Researchers measured Al2OH(PO4)SO4(H2O)9 (at 589 nm, middle principal value) and found that its refractive index is 1.484.

When Ge (long-wavelength electronic limit) is measured, the refractive index is 3.97.

Researchers measured CaSO3(H2O)0.5 (Pbcn, at 589 nm, hannebachite, least principal value) and found that its refractive index is 1.596.

When NaTmF4 (P-6, hexagonal, in the basal plane) is measured, the refractive index is 1.476.

Researchers measured Be3Al2(SiO3)6 (at 589 nm, beryl, least principal value) and found that its refractive index is 1.582.

Researchers measured Nb0.5Ti0.5 (at 2000 nm, non-annealed) and found that its refractive index is 4.05.

Researchers measured KCl (at 589 nm, relative to air, 293 K) and found that its refractive index is 1.4904.

When CaCO3 (R-3c, at 580 nm, calcite, in the basal plane) is measured, the refractive index is 1.658.

When Mg(OH)2 (at 589 nm, brucite, in the basal plane) is measured, the refractive index is 1.56.

Researchers measured AgBr (at 500 nm, face centered cubic) and found that its refractive index is 2.31.

Researchers measured ThB2O5 (at 589 nm, least principal value) and found that its refractive index is 1.72.

Researchers measured SiC (at 467 nm, cubic, high purity, defect free, 300 K) and found that its refractive index is 2.7104.